Values from experiment

Task: give the experimental result for Ca2B2O5.
Answer: melting point 1312 °C

Q: What melting point has been measured for Ti3In4 (incongruent, peritectic)?
A: 796 °C.

Task: give the experimental result for YAlO3.
Answer: melting point 1875 °C

Q: What melting point has been measured for LaAu?
A: 1360 °C.

Q: What melting point has been measured for KH2PO4?
A: 252 °C.

Q: What melting point has been measured for SeF6?
A: -35 °C.

Q: What melting point has been measured for NH4HSO4?
A: 144.8 °C.

Task: give the experimental result for Ta (rounded to nearest 100 °C).
Answer: melting point 3000 °C

Task: give the experimental result for H2Te.
Answer: melting point -49 °C

Q: What melting point has been measured for RbF?
A: 780 °C.

Q: What melting point has been measured for PbSO4 (decomposes above 900 C)?
A: 1170 °C.

Q: What melting point has been measured for TiAl?
A: 1460 °C.

Task: give the experimental result for Rb3VCl6.
Answer: melting point 749 °C

Q: What melting point has been measured for Li2WO4?
A: 742 °C.

Q: What melting point has been measured for AsI3?
A: 140.4 °C.

Task: give the experimental result for NbN.
Answer: melting point 2575 °C

Q: What melting point has been measured for CaMoO4?
A: 1449 °C.

Q: What melting point has been measured for SrF2?
A: 1447 °C.

Q: What melting point has been measured for OsO4 (yellow)?
A: 41 °C.

Task: give the experimental result for Au0.829Pd0.171.
Answer: melting point 1265 °C

Task: give the experimental result for Rb2TiBr6 (congruent).
Answer: melting point 672 °C

Task: give the experimental result for OsOCl4.
Answer: melting point 32 °C

Q: What melting point has been measured for Pt?
A: 1753 °C.

Q: What melting point has been measured for SnI2?
A: 320 °C.

Q: What melting point has been measured for SbF3?
A: 292 °C.

Task: give the experimental result for GeTe (Fm-3m, NaCl type).
Answer: melting point 725 °C

Task: give the experimental result for KFeCl4.
Answer: melting point 249 °C

Task: give the experimental result for N2H4 (solid).
Answer: melting point 1.5 °C

Q: What melting point has been measured for ZrC?
A: 3450 °C.

Q: What melting point has been measured for Nb2C (approximate)?
A: 3100 °C.

Q: What melting point has been measured for YB4 (congruent)?
A: 2800 °C.

Task: give the experimental result for ZnO (P63mc, wurtzite).
Answer: melting point 1974 °C